By experiment, one obtains for Np (α (A24)) a density of 20.45 g/cm³.

Measurements on AlN (ceramic, 99.9% purity, zero open porosity) yield a density of 3.26 g/cm³.

By experiment, one obtains for CaZrSi2O7 (C2, gittinsite, calculated from cell) a density of 3.624 g/cm³.

Measurements on Li2HgGeSe4 (orthorhombic, calculated from X-ray cell) yield a density of 5.119 g/cm³.

By experiment, one obtains for Y1.8Zr0.1O2.9 (10 mol% ZrO2 in Y2O3) a density of 5.082 g/cm³.

Measurements on HfS2 yield a density of 6.18 g/cm³.

By experiment, one obtains for MgH2 a density of 1.45 g/cm³.

By experiment, one obtains for K2Co(SO4)2(H2O)6 (monoclinic, 298 K) a density of 2.22 g/cm³.

By experiment, one obtains for Rb6HgSe4 (hexagonal) a density of 4.192 g/cm³.

By experiment, one obtains for CdS (Ag-doped scintillator) a density of 4.8 g/cm³.

By experiment, one obtains for LiLuF4 (I41/a, scheelite, 300 K) a density of 6.186 g/cm³.

Measurements on Mg3Si2O5(OH)4 (C2/m, clino-chrysotile, X-ray density from cell) yield a density of 2.61 g/cm³.

By experiment, one obtains for NH4Cl (sal ammoniac, given as specific gravity) a density of 1.53 g/cm³.

Measurements on CeB6 (theoretical density) yield a density of 4.79 g/cm³.

Measurements on XeF6 (III) yield a density of 3.82 g/cm³.

Measurements on NiSb2 (Pnnm, marcasite, 298 K) yield a density of 7.979 g/cm³.